It takes 5.05 eV to lift an electron across the bandgap of Ca₂SnO₄. It takes about 2.16 eV to lift an electron across the bandgap of Ba₄Ga₄SnSe₁₂. It takes 3.25 eV to lift an electron across the bandgap of Na₄SnS₄. Ba₂SnS₅ is a semiconductor. Its bandgap is 2.38 eV. The conduction band of K₂CdSnS₄ lies 2.2 eV above its valence band. Sn₃Sb₂ is metallic, so its bandgap is 0 eV.